Values from experiment

Researchers measured PuRu2 (Fd-3m, Cu2Mg type, Pu-rich) and found that its unit cell is a = 7.476 Å.
When RbSmGeSe4 (orthorhombic) is measured, the unit cell is a = 6.735 Å, b = 7.019 Å, c = 17.723 Å.
When Sr2P2O7 (α, orthorhombic) is measured, the unit cell is a = 8.87 Å, c = 5.39 Å.
Researchers measured MnTiO3 (R3c, LiNbO3 structure (MnTiO3 II)) and found that its unit cell is a = 5.205 Å, c = 13.7 Å.
Researchers measured Cu7.6Ag0.4GeSe5.1Te0.9 (trigonal) and found that its unit cell is a = 7.372 Å, c = 18.058 Å.
Researchers measured Mn5Si5O15 (rhodonite) and found that its unit cell is a = 7.616 Å, b = 11.851 Å, c = 6.707 Å.
When Pu (I4/mmm, In type (tetragonal), high-temperature phase, above 463 C) is measured, the unit cell is a = 3.326 Å, c = 4.463 Å.
When SiO2 (P3221, quartz) is measured, the unit cell is a = 4.91 Å, c = 5.4 Å.
Researchers measured Fe2W (P63/mmc, C14, 298 K) and found that its unit cell is a = 4.736 Å, c = 7.719 Å.
Researchers measured PbI2 (hexagonal) and found that its unit cell is a = 4.54 Å.
When YbB66 (cubic) is measured, the unit cell is a = 23.3 Å.
Researchers measured EuRu2P2 (I4/mmm, ThCr2Si2 type) and found that its unit cell is a = 4.029 Å, c = 10.772 Å.
When AgAsZn (fluorite-derived cubic) is measured, the unit cell is a = 5.912 Å.
Researchers measured K4Ca(Mo7O24)(H2O)7 and found that its unit cell is a = 15.35 Å, b = 18.6 Å, c = 10.2 Å.
Researchers measured ZrAl3 (Pm-3m, L1_2) and found that its unit cell is a = 4.073 Å.
When FeAs2 (orthorhombic) is measured, the unit cell is a = 5.261 Å, b = 5.932 Å.